- Pt (residual resistivity subtracted, 100 K): resistivity (lab-measured) 2.7 μΩ cm